NbB2 (50 g load, 293 K) | measured | microindentation hardness 2600 kgf/mm²
W (film, deposited at 1000 °C, 298 K) | measured | microindentation hardness 460 kgf/mm²